Measured properties

| formula | Debye temperature [K], experimental |
|---|---|
| Nb0.38Re0.62 (I-43m, α-Mn type, 0 K) | 326 |
| Bi (from specific heat at half the Dulong-Petit value, calorimetric) | 120 |
| Al (low-temperature limit T to 0, from elastic data, elastic) | 431 |
| CsCl | 168 |